- Al67Ti25Cr8 (Pm-3m, L1_2): Young's modulus (experimental) 168 GPa
- Fe (annealed, 293 K): Young's modulus (experimental) 208 GPa
- Ni (polycrystal, commercially pure nickel, grade Ni200, 373 K): Young's modulus (experimental) 200 GPa
- C (Fd-3m, diamond, along [111], 293 K): Young's modulus (experimental) 1210 GPa
- Ni (polycrystal, 99.99% pure, annealed): Young's modulus (experimental) 207 GPa
- ZrSiO4 (ceramic, zircon, 5-15% porosity): Young's modulus (experimental) 207 GPa
- C (Fd-3m, diamond, in tension): Young's modulus (experimental) 1100 GPa
- Nb: Young's modulus (experimental) 105 GPa